Experiment gives K2Mo6Se6 (P63/m) a unit cell of a = 9.01 Å, c = 4.5 Å. Experiments find that AmSb (Fm-3m, NaCl type) has a unit cell of a = 6.24 Å. Experiments find that LaSi2 (GdSi2 type, along a) has a unit cell of a = 4.271 Å. Experiments find that (Cr0.30Fe0.70)1.22Sb (P63/mmc, partially filled Ni2In type) has a unit cell of a = 4.147 Å, c = 5.283 Å. Experiment gives Zn3BPO7 (monoclinic) a unit cell of a = 9.725 Å, b = 12.72 Å, c = 4.874 Å. Experiments find that NiFe2O4 (film, spinel, LPE film on MgO, 298 K) has a unit cell of a = 8.364 Å. Experiment gives YPO4 (xenotime) a unit cell of a = 6.89 Å, c = 6.04 Å. Experiments find that FeO (Fm-3m, rock-salt, wuestite Fe_xO, nominally FeO, 298 K) has a unit cell of a = 4.332 Å.